formula, source, thermal conductivity [W/(m K)]
"ZnS (polycrystal, hot-pressed Irtran window material, 327 K)", experimental, 15.5
Nb2Be17 (1755 K), experimental, 34.3
"Tm (P63/mmc, hcp, 300 K)", experimental, 16.8
"FeSi (along [210], 900 K)", experimental, 10.9